Measurements on Tl2Ca2Ba2Cu3O10 (zero resistance, unspecified oxygen excess) yield a superconducting temperature of 125 K.
Measurements on UCoGe (orthorhombic) yield a superconducting temperature of 0.6 K.
Measurements on Tl2Ba2CaCu2O8 (film, Tl-2212, zero resistance, on LaAlO3 (001)) yield a superconducting temperature of 106.2 K.
Measurements on NbC (Fm-3m, NaCl type) yield a superconducting temperature of 11 K.
By experiment, one obtains for Tc a superconducting temperature of 7.8 K.
Measurements on In yield a superconducting temperature of 3.4087 K.
Measurements on GdBa2Cu3O7 (RE-123, oxygen-deficient by unstated delta) yield a superconducting temperature of 94 K.
By experiment, one obtains for Nb77.5Sn5.6Al11.3Ge5.6 (Pm-3n, Cr3Si type) a superconducting temperature of 15.2 K.
By experiment, one obtains for YBa2Cu4O8 (polycrystal, approximate) a superconducting temperature of 78 K.
Measurements on Re7B3 yield a superconducting temperature of 3.3 K.
Measurements on Zn (P63/mmc, hcp) yield a superconducting temperature of 0.84 K.
By experiment, one obtains for Ta3Sn (high order) a superconducting temperature of 8.35 K.
By experiment, one obtains for SN (polythiazyl (SN)x, approximate value) a superconducting temperature of 0.26 K.
By experiment, one obtains for KBiO3 (Pm-3m, cubic perovskite, approximate, high-pressure synthesised) a superconducting temperature of 10 K.
Measurements on Ti0.57Nb0.43 (film, sputtered on fused quartz at 700 C and annealed, peak of composition dependence, composition approximate, 1 to 2 K above bulk) yield a superconducting temperature of 10.6 K.
Measurements on DyBa2Cu3O7 (Pmmm, 123, maximum Tc; O7-delta) yield a superconducting temperature of 93 K.